Experimental results

Cd (hcp) was studied experimentally, and its superconducting temperature equals 0.52 K.